Reported measurements

- SiC (F-43m, 3C, donor, Si site, optical photoionization threshold, p-type, for V): defect level above the valence band (measured) 1.7 eV
- Si (donor, substitutional Mn, for Mn): defect level above the valence band (measured) 0.34 eV
- Si (Ga-doped, as-grown wafers, for FeGa pair): defect level above the valence band (measured) 0.09 eV
- CdSe (acceptor, for Cu): defect level above the valence band (measured) 0.6 eV
- GaAs (double acceptor, first ionization level, for Cu): defect level above the valence band (measured) 0.15 eV
- Si (acceptor, defect configuration uncertain, for Ni): defect level above the valence band (measured) 0.22 eV
- Si (hole trap, for Fe): defect level above the valence band (measured) 0.39 eV
- GaN (acceptor, deepest of four Zn-related levels, for Zn): defect level above the valence band (measured) 1.42 eV
- ZnSe (donor (0/+), substitutional on cation site, for Fe): defect level above the valence band (measured) 1.25 eV
- Cu2O (acceptor, for O interstitial): defect level above the valence band (measured) 0.2 eV
- GaAs (double donor, 0/+ transition, for As antisite on Ga site, 6 K): defect level above the valence band (measured) 0.75 eV
- SiC (F-43m, 3C, acceptor, for B): defect level above the valence band (measured) 0.73 eV
- SiC (acceptor, thermal activation energy, for B): defect level above the valence band (measured) 0.39 eV
- Si (deep level of multiply occupiable impurity, for Fe): defect level above the valence band (measured) 0.4 eV
- SiC (F-43m, 3C, acceptor, deep boron level, for B): defect level above the valence band (measured) 0.73 eV
- Si (p-type Czochralski, for interstitial carbon-interstitial oxygen pair): defect level above the valence band (measured) 0.36 eV
- InP (Fe3+/Fe2+ transition, 5E ground state of Fe2+, optical threshold, semi-insulating, for Fe): defect level above the valence band (measured) 0.78 eV
- CdTe (double acceptor, V_Cd2-, for Cd vacancy): defect level above the valence band (measured) 0.43 eV
- Ge (acceptor, for Ag): defect level above the valence band (measured) 0.57 eV
- Si (for Pt): defect level above the valence band (measured) 0.22 eV
- SiC (P63mc, 6H, acceptor, first of two levels, thermal ionisation energy, for Sc): defect level above the valence band (measured) 0.24 eV
- ZnTe (acceptor, Zn site, for Li): defect level above the valence band (measured) 0.061 eV
- C (diamond, acceptor, activation energy, for B): defect level above the valence band (measured) 0.37 eV
- SiC (P63mc, 6H, deep acceptor, for boron-native defect complex (D center)): defect level above the valence band (measured) 0.58 eV